Laboratory data

Experiments find that SiO2 (amorphous, vitreous silica) has a density of 2.2 g/cm³. Experiment gives Mn (cubic, 293 K) a density of 7.4 g/cm³. Experiments find that Na3AsO4(H2O)12 (trigonal) has a density of 1.759 g/cm³. Experiments find that Pb4FeSb6S14 (parajamesonite, measured specific gravity) has a density of 5.48 g/cm³. Experiments find that Ac2S3 has a density of 6.75 g/cm³. Experiment gives Na2HPO4(H2O)12 (given as specific gravity) a density of 1.52 g/cm³. Experiments find that Na2Ca(CO3)2 (zemkorite, natural, K-bearing) has a density of 2.46 g/cm³. Experiments find that ZrSiO4 (zircon, blue, white or golden gem) has a density of 4.69 g/cm³. Experiment gives AmI3 a density of 6.32 g/cm³. Experiment gives Cu (fcc, 293 K) a density of 8.96 g/cm³. Experiments find that Ca3Al2Si3O12 (grossularite garnet) has a density of 3.5 g/cm³. Experiments find that Sb (near STP) has a density of 6.685 g/cm³. Experiment gives Pu (δ', body-centred tetragonal, phase stable at 457-479 C) a density of 16 g/cm³. Experiment gives Sm (293 K) a density of 7.517 g/cm³. Experiment gives WB (Cmcm, orthorhombic high-temperature form) a density of 15.73 g/cm³. Experiment gives Ge2As2Te5 (trigonal) a density of 6.3 g/cm³.